According to lab measurements, Cr (whisker, tensile along whisker axis) has a Young's modulus of 241 GPa.
According to lab measurements, Si (film, LPCVD polysilicon, n-doped) has a Young's modulus of 169 GPa.
In the laboratory, Au (bulk reference value) shows a Young's modulus of 79 GPa.
According to lab measurements, SiO2 (amorphous, fused quartz) has a Young's modulus of 76.3 GPa.
In the laboratory, Bi (almost pure Bi matrix of 78Bi-14Cu-8Sn solder) shows a Young's modulus of 39.9 GPa.
According to lab measurements, Ni (Fm-3m, fcc) has a Young's modulus of 204 GPa.
According to lab measurements, W (film, approximate) has a Young's modulus of 410 GPa.
In the laboratory, KAlSi3O8 (orthoclase) shows a Young's modulus of 63.6 GPa.